Measured properties

compound	refractive index (lab-measured)
SiO2 (at 633 nm, along c)	1.551
CsLa(SO4)2(H2O)4 (P21/c, at 665 nm, greatest principal value)	1.552
Ca2(UO2)3(PO4)2(OH)4(H2O)4 (at 589 nm, phurcalite, least principal value)	1.69
HgS (at 1060 nm, along c, 293 K)	2.99
MgF2 (at 2300 nm)	1.37
ZnS (at 940 nm)	2.297
PbWO4 (at 589 nm, stolzite, in the basal plane, 298 K)	2.269
InAs (infrared)	3.4
Si3N4 (amorphous, film, at 500 nm, reactive ion plated)	2.06
SrTiO3 (at 413 nm, 298 K)	2.627
CaAlB3O7 (at 589 nm, johachidolite, single value)	1.717
Cs2SeO4 (at 589 nm, orthorhombic, middle principal value)	1.5999
K6Gd4(SO4)9(H2O)8 (C2/c, at 591 nm, monoclinic, middle principal value, 298 K)	1.558
KCl (at 10000 nm, cubic, 298 K)	1.4564
CuBr (at 632 nm)	2.1
BaCa(CO3)2 (at 589 nm, barytocalcite, middle principal value)	1.684
SiO2 (amorphous, at 587.6 nm, vitreous silica, type III silica, 73 K)	1.457
PbCO3 (at 589 nm, cerussite, anisotropic crystal)	2.08
Na2Cr2O7(H2O)2 (at 589 nm, middle principal value, 298 K)	1.699
SiC (P63mc, at 420 nm, α, wurtzite, close to bandgap wavelength)	2.7
MgSiO3 (at 589 nm, middle principal value)	1.653
Os (at 632.8 nm)	3.9
Zn2(AsO4)(OH) (at 589 nm, adamite)	1.744
CsI (at 2000 nm, 80 K)	1.7632
PbWO4 (at emission maximum, 420 to 425 nm)	2.2
AgBr (at 633 nm, 299 K)	2.2418
LuAlO3 (Ce-doped scintillator)	1.94
Be3Al2(SiO3)6 (at 589 nm, beryl, typical value, in the basal plane)	1.598
Hg2Cl2 (at 535 nm, tetragonal, along c)	2.7129
(NH4)2Ca2V10O28(H2O)15 (at 589 nm, least principal value)	1.75
SiO2 (at 589 nm, tridymite, orthorhombic, natural, greatest principal value)	1.481
KZr2(PO4)3 (at 589 nm, greatest principal value)	1.682